Reported measurements

As measured, Eu0.65Y2.35Ga1.2Fe3.8O12 (Ia-3d, film, garnet) is found to have a saturation magnetisation of 0.016 T.
As measured, SrFe12O19 (P63/mmc, magnetoplumbite, 293 K) is found to have a saturation magnetisation of 0.47 T.
Fe2O3 (powder, maghemite (γ), approximate, recording particles) was studied experimentally, and its saturation magnetisation equals 0.503 T.
As measured, Gd (P63/mmc, hcp, 0 K) is found to have a saturation magnetisation of 2.659 T.
CoFe2O4 (spinel, 0 K) was studied experimentally, and its saturation magnetisation equals 0.623 T.
ZnFe2O4 (film, spinel, as-sputtered, nanocrystalline, partly amorphous, cation-disordered, field in plane, 300 K) was studied experimentally, and its saturation magnetisation equals 0.289 T.
As measured, Fe2O3 (R-3c, α, hematite, corundum type, weak ferromagnetism of canted antiferromagnet) is found to have a saturation magnetisation of 0.00302 T.
Fe85B8C7 (amorphous, metallic glass, 298 K) was studied experimentally, and its saturation magnetisation equals 1.75 T.